Experiment gives KCl (intrinsic, for K) an activation energy of ionic conduction of 1.84 eV.
Experiments find that NH4Br (powder, solid, 343 to 423 K) has an activation energy of ionic conduction of 0.83 eV.
Experiments find that Li4.5Nd3Te0.5Sb1.5O12 (Ia-3d, polycrystal, garnet, approximate, composition independent, for Li) has an activation energy of ionic conduction of 0.6 eV.
Experiments find that La10Si5.2Fe0.8O26.6 (P63/m, apatite, for O, 673 to 823 K) has an activation energy of ionic conduction of 1.01 eV.
Experiments find that Th0.8Y0.4O2.2 (for O) has an activation energy of ionic conduction of 1.05 eV.
Experiment gives CsHSO4 (for H, 414 to 480 K) an activation energy of ionic conduction of 0.33 eV.
Experiment gives KBr (Fm-3m, NaCl structure, 333 to 463 K) an activation energy of ionic conduction of 0.65 eV.
Experiments find that Na2Si3O7 (amorphous, glass, DC conductivity, for Na) has an activation energy of ionic conduction of 0.65 eV.
Experiment gives AgCl (intrinsic, for Ag) an activation energy of ionic conduction of 0.7971 eV.
Experiment gives Ce0.8Y0.18Ca0.02O2 (ceramic, total conductivity, oxygen-deficient O2-delta, for O) an activation energy of ionic conduction of 1.06 eV.
Experiments find that NaBr (low-temperature region) has an activation energy of ionic conduction of 0.7979 eV.
Experiments find that (ZrO2)0.91(Sc2O3)0.09 (for O, 1123 to 1273 K) has an activation energy of ionic conduction of 0.72 eV.
Experiments find that (H3O)UO2AsO4(H2O)3 (I, for H) has an activation energy of ionic conduction of 0.27 eV.
Experiments find that KBr (from fit of sigma, not sigma T, 773 to 1001 K) has an activation energy of ionic conduction of 1.97 eV.
Experiments find that (ZrO2)0.92(Y2O3)0.08 (ceramic, grain conductivity, from sigma*T, below 923 K, migration plus association enthalpy, for O) has an activation energy of ionic conduction of 0.99 eV.
Experiments find that LiI (for Li, 613 to 693 K) has an activation energy of ionic conduction of 1.05 eV.